Values from experiment

Experiments find that NaBF4 (orthorhombic) has a unit cell of a = 6.836 Å, b = 6.262 Å, c = 6.792 Å.
Experiments find that UNF (powder, tetragonal) has a unit cell of a = 5.612 Å, c = 5.712 Å.
Experiments find that TmPo (Fm-3m, NaCl type, 298 K) has a unit cell of a = 6.256 Å.
Experiments find that CaTe (Fm-3m, rock-salt, 298 K) has a unit cell of a = 6.34 Å.
Experiment gives Na0.5Ca0.5Al0.5Mg0.5Si2O6 (omphacite) a unit cell of a = 9.55 Å, b = 8.75 Å, c = 5.25 Å.
Experiments find that Rb2Mn3(VO4)2CO3 (P-31c) has a unit cell of a = 5.249 Å, c = 22.702 Å.
Experiment gives YbAgS2 (tI16) a unit cell of a = 5.356 Å, c = 11.803 Å.
Experiments find that TiO (Fm-3m, NaCl type, vacancies reduced by high-pressure annealing) has a unit cell of a = 4.207 Å.
Experiments find that LiFePO4 (powder, olivine, 75 nm crystallites, no air exposure, 298 K) has a unit cell of a = 10.331 Å, b = 6.008 Å, c = 4.694 Å.
Experiments find that Pb3SO6 (γ, orthorhombic, 973 K) has a unit cell of a = 9.678 Å.
Experiment gives Gd (293 K) a unit cell of a = 3.632 Å, c = 5.777 Å.
Experiment gives PbSO3 (scotlandite, monoclinic) a unit cell of b = 5.333 Å.
Experiments find that CrSe (P63/mmc, NiAs type, 298 K) has a unit cell of a = 3.71 Å, c = 6.03 Å.
Experiment gives TlBr a unit cell of a = 3.978 Å.
Experiment gives CrAl7 (monoclinic) a unit cell of a = 20.43 Å, b = 7.62 Å, c = 25.31 Å.
Experiments find that Pr3Cl(SiS4)2 (monoclinic) has a unit cell of a = 15.559 Å, b = 7.642 Å, c = 10.932 Å.
Experiment gives ZnO (P63mc, powder, wurtzite, doped with 2 mol% Eu) a unit cell of a = 3.26 Å, c = 5.214 Å.
Experiment gives Pt12Si5 (I4/m, β, Ni12P5 type) a unit cell of a = 9.607 Å, c = 5.542 Å.
Experiments find that CaHPO4(H2O)2 (monoclinic) has a unit cell of a = 5.82 Å, b = 15.18 Å, c = 6.28 Å.
Experiment gives Pb2SO5 (lanarkite) a unit cell of b = 5.698 Å.
Experiments find that Ni21V2B6 (Fm-3m, Cr23C6 type (tau)) has a unit cell of a = 10.485 Å.
Experiments find that Ta2WO8 has a unit cell of a = 16.7 Å, b = 3.877 Å, c = 8.864 Å.
Experiments find that MgS has a unit cell of a = 5.19 Å.
Experiments find that SrPb0.95Sn2.05 (P63/mmc, powder, PuAl3 type, nominal composition, refined occupancy slightly Pb-richer) has a unit cell of a = 7.011 Å, c = 16.833 Å.
Experiment gives Ba3Sc4O9 a unit cell of a = 5.783 Å, c = 23.69 Å.
Experiment gives Th(HAsO4)2(H2O)8 (hexagonal) a unit cell of a = 11.73 Å, c = 20.71 Å.
Experiments find that Sm2Fe17N2.3 (R-3m, Th2Zn17 type) has a unit cell of a = 8.73 Å, c = 12.64 Å.
Experiments find that VS (P63/mmc, NiAs type) has a unit cell of a = 3.34 Å, c = 5.78 Å.
Experiment gives Al(PO3)3 (C form) a unit cell of a = 10.423 Å, b = 18.687 Å, c = 9.222 Å.
Experiments find that Fe1.125Te (P4/nmm, powder, Cu2Sb type) has a unit cell of a = 3.825 Å, c = 6.282 Å.
Experiment gives MgNd (Pm-3m, CsCl type, 298 K) a unit cell of a = 3.867 Å.
Experiments find that TiCr2 (Fd-3m, C15) has a unit cell of a = 6.932 Å.